Reported measurements

| formula | density [g/cm³], measured |
|---|---|
| BaFe11AlO19 (powder, M-type hexaferrite) | 5.22 |
| Si (4 K) | 2.33 |